Experimental results

| compound | thermal conductivity [W/(cm K)], experimental |
|---|---|
| C (graphite, pyrolytic, along c, 2000 K) | 0.00807 |
| GaN (film, 6.9e+16 carriers per cm³, n-type, HVPE film on sapphire, 300 K) | 1.95 |
| C (diamond, type IIb) | 13 |
| Al (700 K) | 2.26 |
| GaAs (n-type, doping 1e17 cm-3) | 0.5 |
| NaCl (369.8 K) | 0.053 |
| NaCl (300 K) | 0.0664 |
| Ge (solid near melting point) | 0.17 |